Values from experiment

| composition | magnetic order, experimental |
|---|---|
| CrTe (hexagonal pyrrhotite structure) | ferromagnetic |
| TmOs2Si2 | ferromagnetic |
| Fe2O3 (R-3c, α, canted, weak ferromagnet) | antiferromagnetic |
| UP0.67S0.33 (Fm-3m, rocksalt) | ferromagnetic |